Experimental results

[experimental] YBa2Cu3O6.0 (plane Cu2 ordering, crystal and powder): Néel temperature = 420 K